Reported measurements

Mg2SiO4 (forsterite) by measurement -> elastic constant C22 199 GPa
MgSO4(H2O)7 (orthorhombic, 298 K) by measurement -> elastic constant C22 28.8 GPa